Reported measurements

SiO2 (high quartz, 848 K) by measurement -> unit cell a = 5 Å
Pb(Ni0.3333Sb0.6667)0.02(Zr0.54Ti0.46)0.98O3 (powder, tetragonal perovskite, calcined powder, coexisting rhombohedral phase) by measurement -> unit cell a = 4.04 Å, c = 4.11 Å
Cs2PrF6 (hexagonal) by measurement -> unit cell a = 7.14 Å, c = 4.09 Å
Pr8(SiO4)6 (P63/m, apatite) by measurement -> unit cell a = 9.61 Å, c = 7.07 Å
Fe2TiO4 (Fd-3m, ceramic, cubic spinel, slowly cooled from 1000 C, small oxygen excess) by measurement -> unit cell a = 8.54 Å
NH4NO3 (III (orthorhombic), phase stable 32 to 84 C) by measurement -> unit cell a = 7.14 Å, b = 7.65 Å, c = 5.83 Å
(NH4)2V6O16 by measurement -> unit cell a = 7.86 Å, b = 8.41 Å, c = 5 Å
AgGaS2 (I-42d, chalcopyrite, 300 K) by measurement -> unit cell a = 5.75 Å
CsMnVF6 (cubic) by measurement -> unit cell a = 10.57 Å
Na2CsC60 (Fm-3m, fcc, cryolite structure) by measurement -> unit cell a = 14.13 Å
AgBiSe2 (Fm-3m, NaCl type, cubic high-temperature form) by measurement -> unit cell a = 5.83 Å
Ni2PSn (Ni2PSn type) by measurement -> unit cell c = 5.09 Å